Experimental results

## (CeO2)0.98(Sm2O3)0.02 (Fm-3m, fluorite)
Measured results
unit cell: a = 5.432 Å

## Na2O (antifluorite)
Measured results
unit cell: a = 5.561 Å

## Si3N4 (P31c, trigonal)
Measured results
unit cell: a = 7.766 Å, c = 5.615 Å

## CdS (P63mc, film, wurtzite, defected film with 22H polytype reflections)
Measured results
unit cell: a = 4.129 Å

## PdSb (P63/mmc, NiAs type)
Measured results
unit cell: a = 4.07 Å, c = 5.582 Å

## S (α (orthorhombic))
Measured results
unit cell: a = 10.44 Å, b = 12.84 Å, c = 24.37 Å

## KMnBP2O8(H2O)3 (hexagonal)
Measured results
unit cell: a = 9.683 Å

## Fe3C (cohenite)
Measured results
unit cell: a = 5.09 Å, b = 6.748 Å, c = 4.523 Å

## DyBi (Fm-3m, NaCl type, 298 K)
Measured results
unit cell: a = 6.25 Å

## Cs3Yb(SO4)3 (R3c, rhombohedral)
Measured results
unit cell: a = 16.04 Å, c = 9.479 Å

## NdMnB4 (298 K)
Measured results
unit cell: a = 6.033 Å, b = 11.629 Å, c = 3.515 Å

## CdS (P63mc, wurtzite, 300 K)
Measured results
unit cell: a = 4.16 Å, c = 6.76 Å

## CrN (Fm-3m, NaCl type, stoichiometric)
Measured results
unit cell: a = 4.15 Å

## C60I3.6 (simple hexagonal)
Measured results
unit cell: a = 9.962 Å, c = 9.984 Å

## Nb2O5 (α, monoclinic)
Measured results
unit cell: a = 21.34 Å, b = 3.816 Å, c = 19.47 Å

## Ni(OH)2 (P-3m1, brucite type)
Measured results
unit cell: c = 4.63 Å

## FeCl3 (R-3, molysite)
Measured results
unit cell: a = 6.056 Å, c = 17.407 Å

## Zr5Sb3Si (P63/mcm, Mn5Si3 type, Si-filled)
Measured results
unit cell: a = 8.569 Å, c = 5.793 Å

## Hg2GeSe4 (tetragonal, low-temperature modification)
Measured results
unit cell: a = 5.691 Å

## ZnUO4 (powder)
Measured results
unit cell: a = 6.492 Å, b = 6.994 Å, c = 6.574 Å

## Cd3Sb2 (monoclinic, metastable phase)
Measured results
unit cell: a = 7.2 Å, b = 13.51 Å, c = 6.16 Å

## Co2SiO4 (Fd-3m, spinel, high-pressure form)
Measured results
unit cell: a = 8.14 Å

## ThSe2 (PbCl2 type, Pmnb setting)
Measured results
unit cell: a = 4.42 Å

## Sr2MnO4 (I4/mmm, powder, β, K2NiF4 type, data taken at 300 and 4.2 K)
Measured results
unit cell: a = 3.787 Å, c = 12.496 Å